Experimental results

According to lab measurements, CsBr (cP2) has a unit cell of a = 4.29 Å. In the laboratory, Mo0.5Ta0.5S2 (R-3m) shows a unit cell of a = 3.252 Å, c = 18.138 Å. In the laboratory, WS2 (molybdenite type, hexagonal) shows a unit cell of a = 3.154 Å, c = 12.362 Å. According to lab measurements, FeSi2 (β-FeSi2 type, orthorhombic, 300 K) has a unit cell of a = 9.879 Å, b = 7.799 Å, c = 7.839 Å. According to lab measurements, CdGa3SmS7 (tetragonal) has a unit cell of a = 9.53 Å, c = 6.14 Å. According to lab measurements, Nb3Si (bct) has a unit cell of a = 10.21 Å, c = 5.19 Å. According to lab measurements, K2LiBi(NO2)6 (J2_1 or related cubic structure) has a unit cell of a = 10.56 Å. According to lab measurements, TiO2 (I41/amd, film, anatase, doped with 0.25 at.% Sm (nominal), sprayed on glass) has a unit cell of a = 3.792 Å, c = 9.534 Å. According to lab measurements, GeSe0.75Te0.25 (hexagonal, long-c polytype) has a unit cell of c = 46.95 Å. In the laboratory, GaN (hexagonal) shows a unit cell of a = 3.186 Å, c = 5.18 Å. According to lab measurements, CdSe (cubic) has a unit cell of a = 6.04 Å. In the laboratory, TmFe4Al8 (I4/mmm, CeMn4Al8 type) shows a unit cell of a = 8.695 Å, c = 5.015 Å. In the laboratory, Ce3B2N4 (orthorhombic) shows a unit cell of a = 3.565 Å. In the laboratory, NaNO2 (orthorhombic) shows a unit cell of a = 3.557 Å, c = 5.391 Å. According to lab measurements, BeO (P63mc, wurtzite) has a unit cell of a = 2.696 Å, c = 4.379 Å. In the laboratory, Be3Cu (hexagonal) shows a unit cell of a = 4.179 Å, c = 2.557 Å. According to lab measurements, Zr3Sb (Pm-3n, Cr3Si type) has a unit cell of a = 5.634 Å. According to lab measurements, CeB4 (tetragonal) has a unit cell of a = 7.202 Å, c = 4.093 Å. According to lab measurements, Y0.2Nd0.2Sm0.2Eu0.2Yb0.2Ba2Cu3O6.85 (powder, orthorhombic) has a unit cell of a = 3.821 Å, b = 3.884 Å, c = 11.684 Å. According to lab measurements, CaGaN (P4/nmm, Z phase, filled θ-CuTi type) has a unit cell of a = 3.57 Å, c = 7.558 Å. In the laboratory, RhGa (Pm-3m, B2) shows a unit cell of a = 3.006 Å. In the laboratory, Zr0.88Y0.24O2.12 (cubic) shows a unit cell of a = 5.15 Å. According to lab measurements, NiSbS (F1) has a unit cell of a = 5.91 Å. In the laboratory, Nd2Co7H2.7 shows a unit cell of a = 5.069 Å, c = 26.286 Å. According to lab measurements, NbB (TaB type) has a unit cell of a = 3.297 Å, b = 8.72 Å, c = 3.166 Å. In the laboratory, CaZrSi3O9(H2O)2 (calcium catapleiite, orthorhombic, Pbnn setting) shows a unit cell of a = 7.378 Å, b = 12.779 Å, c = 10.096 Å. In the laboratory, Gd2BrC (P63/mmc) shows a unit cell of a = 3.786 Å, c = 14.209 Å. According to lab measurements, CsSc(B2P3O11(OH)3) (orthorhombic) has a unit cell of a = 13.053 Å. In the laboratory, CeO0.75F1.50 (P4/nmm, tetragonal PbFCl type) shows a unit cell of a = 4.08 Å, c = 5.74 Å. According to lab measurements, FeSiO3 (clinoferrosilite, monoclinic) has a unit cell of a = 9.709 Å, b = 9.087 Å, c = 5.228 Å. According to lab measurements, Rb2NaDyCl6 (tetragonal elpasolite) has a unit cell of a = 10.576 Å, c = 10.652 Å. In the laboratory, MgCl2 (R-3m, chloromagnesite, 298 K) shows a unit cell of a = 3.632 Å, c = 17.795 Å.